{"formula": "Tb", "source": "experimental", "density [g/cm³]": 8.2}
{"formula": "BaTiO3 (4mm)", "source": "experimental", "density [g/cm³]": 6.01}
{"formula": "KAlSi3O8 (polycrystal, microcline, amazonite variety)", "source": "experimental", "density [g/cm³]": 2.56}
{"formula": "Ru (P63/mmc, hcp, from lattice constants, 291 K)", "source": "experimental", "density [g/cm³]": 12.45}
{"formula": "C (graphite, from specific gravity)", "source": "experimental", "density [g/cm³]": 2.2}
{"formula": "NaAlSi2O6 (jadeite, approximate average for gem material, from specific gravity)", "source": "experimental", "density [g/cm³]": 3.33}
{"formula": "MnS (F-43m, cubic, F-43m, theoretical (X-ray) density)", "source": "experimental", "density [g/cm³]": 3.265}
{"formula": "SiO2 (quartz, citrine gemstone, specific gravity)", "source": "experimental", "density [g/cm³]": 2.65}
{"formula": "Ni0.920Zn0.080 (293 K)", "source": "experimental", "density [g/cm³]": 8.94}
{"formula": "Pt2Al3 (phase stable below 1794 K)", "source": "experimental", "density [g/cm³]": 9.862}
{"formula": "Na2BaTi2(Si2O7)2 (batisite, specific gravity)", "source": "experimental", "density [g/cm³]": 3.43}
{"formula": "GdCoO3 (perovskite, from unit-cell volume)", "source": "experimental", "density [g/cm³]": 8.397}
{"formula": "AlB12 (α, theoretical density)", "source": "experimental", "density [g/cm³]": 2.58}
{"formula": "YbSi2", "source": "experimental", "density [g/cm³]": 7.539}
{"formula": "Cs4GeP4Se12 (orthorhombic, calculated from X-ray cell)", "source": "experimental", "density [g/cm³]": 4.139}
{"formula": "MnZn2(SiO4)(OH)2 (P21/c, hodgkinsonite, X-ray density)", "source": "experimental", "density [g/cm³]": 4.07}
{"formula": "KInSnSe4 (β, monoclinic)", "source": "experimental", "density [g/cm³]": 4.371}
{"formula": "KMnCrF6 (tetragonal)", "source": "experimental", "density [g/cm³]": 3.43}
{"formula": "Na4SnS4 (P-421c, tetragonal)", "source": "experimental", "density [g/cm³]": 2.64}
{"formula": "Cu2O (cubic crystals)", "source": "experimental", "density [g/cm³]": 6}
{"formula": "Fe80B20 (amorphous)", "source": "experimental", "density [g/cm³]": 7.51}
{"formula": "CaAg2H (powder, orthorhombic)", "source": "experimental", "density [g/cm³]": 6.1}
{"formula": "Sn (white tin (β), given as specific gravity, 299 K)", "source": "experimental", "density [g/cm³]": 7.286}
{"formula": "TiB2", "source": "experimental", "density [g/cm³]": 4.4}